Laboratory data

As measured, GaAs (donor, Si on Ga site, for Si) is found to have a defect level below the conduction band of 0.006 eV.
As measured, ZnS (for S vacancy) is found to have a defect level below the conduction band of 0.17 eV.
As measured, SiC (P63mc, 6H, donor, R centre, for C vacancy) is found to have a defect level below the conduction band of 1.25 eV.
As measured, Ge (donor, for Sb) is found to have a defect level below the conduction band of 0.0098 eV.
Si (shallow donor from about 10% of Te atoms, possibly a Te-defect complex, laser annealed, for Te) was studied experimentally, and its defect level below the conduction band equals 0.06 eV.
Si (electron-irradiated, introduced at low temperature, for vacancy) was studied experimentally, and its defect level below the conduction band equals 0.09 eV.
As measured, GaP (isoelectronic electron trap, for Zn-O complex) is found to have a defect level below the conduction band of 0.31 eV.
As measured, Si (ion-implanted impurity, for V) is found to have a defect level below the conduction band of 0.49 eV.